Reported measurements

composition & method & magnetic order \\
\hline
CrSb (P63/mmc, NiAs type, slight metal excess, Cr(1+delta)Sb; uniaxial) & experiment & antiferromagnetic \\
Ge0.983Mn0.017Te (polycrystal, 1.3e+21 carriers per cm³, rhombohedrally distorted NaCl) & experiment & ferromagnetic \\
Fe7Se8 & experiment & ferrimagnetic \\
SmCo2Fe2B & experiment & ferromagnetic \\
FeRh (Pm-3m, CsCl type, below first-order transition to ferromagnetic near room temperature) & experiment & antiferromagnetic \\
MnBr2 & experiment & antiferromagnetic \\
CoO (halite, tetragonally distorted) & experiment & antiferromagnetic \\
CuCrS2 (rhombohedral) & experiment & antiferromagnetic \\
UNi2Ge2 (I4/mmm, CeAl2Si2 type) & experiment & antiferromagnetic \\
ZrFe2 & experiment & ferromagnetic \\
Ni3Fe (awaruite) & experiment & ferromagnetic \\
HoNi2B2C (commensurate, below 5.2 K) & experiment & antiferromagnetic \\
Cs3C60 (fcc) & experiment & antiferromagnetic \\
FeRh (Pm-3m, B2, ground state; ferromagnetic above about 350 K) & experiment & antiferromagnetic \\
DyNiGe2 (Cmcm, CeNiSi2 type) & experiment & antiferromagnetic \\
RbMnF4(H2O) (collinear) & experiment & antiferromagnetic \\
UCo2Ge2 (I4/mmm, ThCr2Si2 type, AF-I, U moments only) & experiment & antiferromagnetic \\
Er2PtSi3 (re-entrant spin glass below 2.4 K) & experiment & antiferromagnetic \\
NiS (NiAs type) & experiment & antiferromagnetic \\
Ba6Mn4ZnO15 (powder, 120 degree spin structure, seen at 1.7 K) & experiment & antiferromagnetic \\
KCoF3 (perovskite, G type) & experiment & antiferromagnetic \\
NaV2O4 (Pnma, polycrystal, CaFe2O4 type) & experiment & antiferromagnetic \\
YMn6Sn6 (P6/mmm, HfFe6Sn6 type, helical, ferromagnetic Mn (001) planes) & experiment & antiferromagnetic \\
La0.7Sr0.3MnO3 (observed at room temperature, 300 K) & experiment & ferromagnetic \\